Cu9Ge6As3Se12 (50 g load, limit of homogeneous range) was studied experimentally, and its microindentation hardness equals 430 kgf/mm². HfB2 (30 g load) was studied experimentally, and its microindentation hardness equals 2900 kgf/mm².